{"formula": "Mg2Ge (derived from thermodynamic data, 298 K)", "source": "measured", "formation enthalpy [kJ/mol]": -115}
{"formula": "HgCl2 (298 K)", "source": "measured", "formation enthalpy [kJ/mol]": -223}